{"formula": "BaO (in Ba vapour, via oxygen vacancies, for O, 1073 to 1573 K)", "source": "experimental", "diffusion prefactor D0 [cm²/s]": 2500}
{"formula": "U (Im-3m, γ, for Cu, 1053 to 1353 K)", "source": "experimental", "diffusion prefactor D0 [cm²/s]": 0.002}
{"formula": "Si (interstitial diffusion, for Li)", "source": "experimental", "diffusion prefactor D0 [cm²/s]": 0.0023}
{"formula": "Cr0.143Ni0.857 (polycrystal, for Fe, 1286 to 1536 K)", "source": "experimental", "diffusion prefactor D0 [cm²/s]": 4.63}
{"formula": "Ti (high-energy term of two listed, for Cr, 1223 to 1873 K)", "source": "experimental", "diffusion prefactor D0 [cm²/s]": 4.9}
{"formula": "Al2O3 (R-3c, α, for O, 1473 to 1773 K)", "source": "experimental", "diffusion prefactor D0 [cm²/s]": 6.8}
{"formula": "Ag (impurity diffusion, for Zn)", "source": "experimental", "diffusion prefactor D0 [cm²/s]": 0.54}
{"formula": "MgO (paired with activation energy 260 kJ/mol, for O)", "source": "experimental", "diffusion prefactor D0 [cm²/s]": 2.5e-06}